composition & method & density [g/cm³] \\
\hline
Cu2Cl(OH)3 (Pnma, atacamite) & experiment & 3.76 \\